{"formula": "Si (acceptor (-/0), interstitial, for V)", "source": "experimental", "defect level below the conduction band [eV]": 0.16}
{"formula": "Si (donor, moderate doping, for Sb)", "source": "experimental", "defect level below the conduction band [eV]": 0.039}
{"formula": "Ge (donor, (0/+), for self-interstitial)", "source": "experimental", "defect level below the conduction band [eV]": 0.24}
{"formula": "Si (negative-U center, for B interstitial)", "source": "experimental", "defect level below the conduction band [eV]": 0.45}
{"formula": "Si (charge transition 0/-, for oxygen-vacancy pair (A centre))", "source": "experimental", "defect level below the conduction band [eV]": 0.17}
{"formula": "Si (donor, formed by heating at 300 to 500 C, for O)", "source": "experimental", "defect level below the conduction band [eV]": 0.09}
{"formula": "GaAs (electron trap, attributed to VGa-VAs divacancy, for divacancy)", "source": "experimental", "defect level below the conduction band [eV]": 0.52}
{"formula": "Si (donor (0/+), interstitial, for Ti)", "source": "experimental", "defect level below the conduction band [eV]": 0.27}
{"formula": "Si (donor, for K)", "source": "experimental", "defect level below the conduction band [eV]": 0.77}
{"formula": "Si (Er-related deep trap, Er-implanted and annealed, for Er)", "source": "experimental", "defect level below the conduction band [eV]": 0.51}
{"formula": "SiC (4H, acceptor level, Z1/2 centre, n-type, for C vacancy)", "source": "experimental", "defect level below the conduction band [eV]": 0.63}
{"formula": "ZnO (deep donor, Fe3+ to conduction band, optical ionisation threshold, for Fe)", "source": "experimental", "defect level below the conduction band [eV]": 1.4}